composition, source, ordered moment [μB]
CoCl2(H2O)2 (for Co), experimental, 3.3
"UAs (Fm-3m, rock-salt, antiferromagnetic phase between 66 and 128 K, for U)", experimental, 1.93
"CePt3Si (P4mm, for Ce)", experimental, 0.16
"Fe0.257Ni0.743 (fcc, for Fe)", experimental, 2.91
"Y2Fe14BH3.6 (P42/mnm, 16k2 site, for Fe, 10 K)", experimental, 2.21
"LiCu2O2 (c-axis amplitude of elliptical helix, below TN2, for Cu, along c)", experimental, 0.85
"HoFe2H4 (nominal hydrogen content, for Fe)", experimental, 1.9
"UOSe (P4/nmm, PbFCl type, for U)", experimental, 2.2
"Na2CoSiO4 (for Co, 1.2 K)", experimental, 2.7
"PrCo2Si2 (I4/mmm, body-centered tetragonal, for Pr, along c, 4.2 K)", experimental, 3.2
"NpNi2Si2 (I4/mmm, ThCr2Si2 type, for Np)", experimental, 1
"HoCo2Ge2 (I4/mmm, powder, ThCr2Si2 type, for Ho, along c, 4.2 K)", experimental, 8.12
"CeSb (Fm-3m, NaCl structure, for Ce)", experimental, 2.06
"Er6Mn23 (Fm-3m, Th6Mn23 type, 32f2 site, for Mn, 300 K)", experimental, 1.05
"Ni0.95Mn0.05 (in 20 kOe field, for Mn, 188 K)", experimental, 3.05
CePt3Si (for Ce), experimental, 0.16
"NdFe4Sb12 (polycrystal, about 28% Nd deficiency, collinear with Nd moment, for Fe)", experimental, 0.27
"Fe3Al (Fm-3m, DO3, Fe_I site, spin moment, corrected to perfect atomic order, for Fe, 300 K)", experimental, 1.8
"CeAu2Si2 (for Ce, along c)", experimental, 1.29
"URhAl (P-62m, ZrNiAl type, Rh(II) site, in Rh-Al plane, for Rh)", experimental, 0.03
"Y2Fe14B (P42/mnm, 8j1 site, for Fe, 4.2 K)", experimental, 2.25
"MnNiSi (Pnma, TiNiSi type, for Mn)", experimental, 2.4
"Fe (γ, for Fe)", experimental, 0.7
Ni3Co (for Ni), experimental, 0.6
"Nd2Co7Fe7B (f site, for Nd, 293 K)", experimental, 1.3
"FePd3 (Pm-3m, Cu3Au type, atomically ordered, for Pd)", experimental, 0.42
"FeGe (hexagonal, for Fe)", experimental, 1.7
"FeGe (P6/mmm, hexagonal, for Fe, 4.2 K)", experimental, 1.67
"Nd (P63/mmc, dhcp (ABAC), cubic sites, for Nd)", experimental, 1.8
"NdNiSi2 (Cmcm, CeNiSi2 type, for Nd)", experimental, 2.38
"CeAu2Ge2 (for Ce, along c)", experimental, 1.88